Values from experiment

When SiC (P63mc, 6H, density-of-states, one valley) is measured, the electron mass is 0.71 m_e. Researchers measured Ga0.18In0.82As (n-type, n = 1e18 to 1e19 cm-3, 300 K) and found that its electron mass is 0.031 m_e. When GaN (polaron mass, along c) is measured, the electron mass is 0.222 m_e. Researchers measured Hg0.812Cd0.188Te (1.4e+15 carriers per cm³, at Fermi level, degenerate n-type, 77 K) and found that its electron mass is 0.0076 m_e. Researchers measured Ga0.47In0.53As (zincblende) and found that its electron mass is 0.041 m_e. When PbS (conductivity (electric-susceptibility) mass, doped samples, 300 K) is measured, the electron mass is 0.15 m_e. Researchers measured CuBr and found that its electron mass is 0.21 m_e. When ZnSe (cubic) is measured, the electron mass is 0.13 m_e.